[experimental] ReO3 (Pm-3m, ReO3 type, 300 K): linear thermal expansion coefficient = 1.7 10⁻⁶/K
[experimental] ZnO (zincite): linear thermal expansion coefficient = 4 10⁻⁶/K
[experimental] SiC (6H): linear thermal expansion coefficient = 4.3 10⁻⁶/K
[experimental] CaO (298 to 773 K): linear thermal expansion coefficient = 12 10⁻⁶/K
[experimental] ZnO (hexagonal, along a): linear thermal expansion coefficient = 4.8 10⁻⁶/K
[experimental] Mg (P63/mmc, hcp, in the basal plane, 90 to 193 K): linear thermal expansion coefficient = 19 10⁻⁶/K
[experimental] AlN (hexagonal): linear thermal expansion coefficient = 5.5 10⁻⁶/K
[experimental] CoSi2 (298 K): linear thermal expansion coefficient = 9.4 10⁻⁶/K